Values from experiment

KAlSi3O8 (at 589 nm, adularia, greatest principal value) by measurement -> refractive index 1.526
BaSO4 (at 589 nm, barytes, greatest principal value) by measurement -> refractive index 1.649
K2MgSi5O12 (at 589 nm, β) by measurement -> refractive index 1.505
CaMgSi2O6 (C2/c, at 589 nm, diopside, greatest principal value) by measurement -> refractive index 1.695